composition & method & superconducting temperature [K] \\
\hline
YBa2Cu3O6.60 (ceramic, orthorhombic, quenched from 600 C, broad, 10-90% transition width 22 K) & experiment & 66 \\
PuCoGa5 (P4/mmm) & experiment & 18.5 \\
La1.85Sr0.15CuO4 (ceramic, K2NiF4 type (T phase), nominal composition) & experiment & 38 \\
TlBa2Ca3Cu4O11 (Tl1234) & experiment & 122 \\
Ti0.4497Nb0.45Al0.1003 (annealed 1050 C and water quenched) & experiment & 6.96 \\
Nb3Sn (zero field) & experiment & 18.1 \\
ReC (cubic) & experiment & 3.4 \\
Fe3Si5Y2 (Sc2Fe3Si5 type) & experiment & 2.4 \\
RuSr2Gd1.4Ce0.6Cu2O10 (ceramic, Ru1222, zero resistance, annealed in flowing O2) & experiment & 27 \\
ErNi2B2C (11B-enriched, approximate) & experiment & 8.6 \\
PrV2Al20 (Fd-3m, in antiferroquadrupole ordered phase) & experiment & 0.05 \\
Cr (film, epitaxial 50 nm film on MgO, zero resistance; bulk Cr not superconducting) & experiment & 3.2 \\
Sr0.6K0.4Fe2As2 (I4/mmm, polycrystal, ThCr2Si2 type, zero resistance) & experiment & 33 \\
SN (P21/c, polymeric (SN)x, monoclinic, less perfect crystals, resistivity ratio about 3) & experiment & 0.26 \\
Bi (film) & experiment & 6 \\
Tl2Ba2CaCu2O8 (film, best epitaxial MOCVD films on LaAlO3) & experiment & 105 \\